Reported measurements

Measurements on Fe (293 K) yield a Seebeck coefficient of 13 μV/K.

Measurements on Os (orientation average, 80 K) yield a Seebeck coefficient of -2.2 μV/K.

By experiment, one obtains for Pd (solid at the melting point) a Seebeck coefficient of -55 μV/K.

Measurements on Pt (older Pb reference scale, 300 K) yield a Seebeck coefficient of -5.3 μV/K.

By experiment, one obtains for InAs (2e+18 carriers per cm³, p-type, Zn-doped, 250 to 450 K) a Seebeck coefficient of 450 μV/K.

Measurements on Al70Ni15Co15 (decagonal quasicrystal, in the basal plane, 298 K) yield a Seebeck coefficient of -2.5 μV/K.

By experiment, one obtains for SnSe (4e+19 carriers per cm³, p-type, doped with 1.5% Na, along b, 300 K) a Seebeck coefficient of 160 μV/K.

By experiment, one obtains for V3Ge2 a Seebeck coefficient of 2.9 μV/K.

Measurements on NbC (298 K) yield a Seebeck coefficient of -5.4 μV/K.

Measurements on Ba8.01Ga16.61Si28.93 (3.2e+21 carriers per cm³, 298 K) yield a Seebeck coefficient of -40 μV/K.

Measurements on Pd (older Pb reference scale, 200 K) yield a Seebeck coefficient of -4.8 μV/K.

By experiment, one obtains for Au (300 K) a Seebeck coefficient of 1.9 μV/K.

By experiment, one obtains for TiC (298 K) a Seebeck coefficient of -16 μV/K.

Measurements on Sr0.92La0.08TiO3 (1e+21 carriers per cm³, perovskite, approximate value and composition, 300 K) yield a Seebeck coefficient of -150 μV/K.

Measurements on Al62.5Cu24.5Fe13 (icosahedral quasicrystal, 298 K) yield a Seebeck coefficient of 44 μV/K.

By experiment, one obtains for CuV2S4 (Fd-3m, spinel, 298 K) a Seebeck coefficient of 5 μV/K.

Measurements on Bi0.5Sb1.5Te3 (film, 3.8e+19 carriers per cm³, p-type, polycrystalline sputtered film annealed at 300 C, nominal composition (measured Bi 8.9, Sb 30.2, Te 60.9 at.%)) yield a Seebeck coefficient of 191 μV/K.

By experiment, one obtains for UAsS (P4/nmm, PbFCl type, along c, 298 K) a Seebeck coefficient of 5 μV/K.

Measurements on Cu3SbSe4 (2.4e+18 carriers per cm³, sphalerite) yield a Seebeck coefficient of 200 μV/K.

Measurements on Cr4B yield a Seebeck coefficient of -7.7 μV/K.

Measurements on Sb2Te3 (8.9e+19 carriers per cm³, tetradymite-type, p-type, in the basal plane, 300 K) yield a Seebeck coefficient of 79 μV/K.

Measurements on Fe (273 K) yield a Seebeck coefficient of 16 μV/K.

Measurements on Pb (293 K) yield a Seebeck coefficient of -1 μV/K.

Measurements on Sb (rhombohedral, along bisectional axis, in the basal plane, 800 K) yield a Seebeck coefficient of 33 μV/K.

By experiment, one obtains for Ce0.731Th0.269 (γ, approximate peak value, just above the valence transition) a Seebeck coefficient of 30 μV/K.

Measurements on Mo (273 K) yield a Seebeck coefficient of 5.9 μV/K.

Measurements on LaC2 yield a Seebeck coefficient of -1.8 μV/K.

By experiment, one obtains for YC2 a Seebeck coefficient of -12 μV/K.

Measurements on Cr (173 K) yield a Seebeck coefficient of 8 μV/K.

By experiment, one obtains for Cu3Pt (Pm-3m, ordered L1_2, 298 K) a Seebeck coefficient of -5 μV/K.

By experiment, one obtains for Mo (373 K) a Seebeck coefficient of 8.6 μV/K.

By experiment, one obtains for TiC0.988 a Seebeck coefficient of -12 μV/K.